Experimental results

Experiments find that In0.53Ga0.47As (InGaAs grown on InP, with InP) has a size of the valence band offset of 440 meV.
Experiments find that Si0.65Ge0.35 (film, SiGe compressively strained on unstrained Si, with Si) has a size of the valence band offset of 270 meV.
Experiment gives HgTe (with CdTe, 5 K) a size of the valence band offset of 570 meV.
Experiments find that CdTe (film, zincblende, unstrained offset, derived from strained heterostructure, with MnTe, CdTe's edge is higher) has a size of the valence band offset of 270 meV.
Experiment gives Si0.5Ge0.5 (film, strained, on Si0.75Ge0.25 buffer, error 60 meV, with Si, Si0.5Ge0.5's edge is higher) a size of the valence band offset of 240 meV.
Experiments find that Zn0.78Cd0.22S (with ZnS) has a size of the valence band offset of 107 meV.
Experiments find that Si0.595Ge0.394C0.011 (film, strained layer on Si, with Si, Si0.595Ge0.394C0.011's edge is higher) has a size of the valence band offset of 223 meV.
Experiments find that In0.53Ga0.47As (with InP) has a size of the valence band offset of 380 meV.